Values from experiment

formula	unit cell (measured)
Ni10P3Sn (Ni10P3Sn type, annealed at 850 °C, in Ni-P-Sn multiphase sample)	c = 9.619 Å
Si3N4 (hexagonal, hexagonal form with the shorter c axis, 298 K)	a = 7.608 Å, c = 2.911 Å